Reported measurements

[experimental] (MgCoNiCuZnSb)0.166667O (Fm-3m, film, rock salt): thermal conductivity = 1.4 W/(m K)
[experimental] SiC (ceramic, sintered, commercial): thermal conductivity = 190 W/(m K)
[experimental] Cr (bcc, 293 K): thermal conductivity = 91 W/(m K)
[experimental] Na (371 K): thermal conductivity = 135 W/(m K)
[experimental] Zr0.5Hf0.5Ni0.8Pd0.2Sn0.99Sb0.01 (half-Heusler, 298 K): thermal conductivity = 4.5 W/(m K)
[experimental] AlN (ceramic, >99.6% purity): thermal conductivity = 140 W/(m K)
[experimental] Ni (873 K): thermal conductivity = 64.9 W/(m K)
[experimental] Cu (commercial purity, typical): thermal conductivity = 389 W/(m K)